By experiment, one obtains for Pb3As4S9 (baumhauerite) a density of 5.3 g/cm³.
Measurements on Mo (bcc, theoretical (fully dense), 298 K) yield a density of 10.2 g/cm³.